Reported measurements

[experimental] Fe2O3 (α, corundum, canted antiferromagnet): Néel temperature = 963 K
[experimental] NpBe13: Néel temperature = 3 K
[experimental] GdOs2Al10: Néel temperature = 18 K
[experimental] BiCrO3 (polycrystal, G-type, with weak parasitic ferromagnetism): Néel temperature = 110 K
[experimental] Fe0.9Co0.1Si (P213, B20, helimagnetic ordering temperature): Néel temperature = 11 K
[experimental] HoRu2Al10 (Cmcm, YbFe2Al10 type): Néel temperature = 5.2 K
[experimental] DyAlO3 (Pnma, orthorhombic): Néel temperature = 3.525 K
[experimental] Ba2CoWO6: Néel temperature = 17 K